Researchers measured NbB2 (low temperature, acoustic modes only convention, calorimetric) and found that its Debye temperature is 617 K.

Researchers measured Si (cubic, calorimetric) and found that its Debye temperature is 652 K.

When La1.85Sr0.15CuO4 (polycrystal, low-temperature limit, approximate, calorimetric) is measured, the Debye temperature is 440 K.

When BP (F-43m, zincblende) is measured, the Debye temperature is 985 K.

When HfN (Fm-3m, NaCl type, diffraction, 298 K) is measured, the Debye temperature is 291 K.

Researchers measured C (graphite, calorimetric) and found that its Debye temperature is 421 K.

When InAs is measured, the Debye temperature is 251 K.

When TiN is measured, the Debye temperature is 809 K.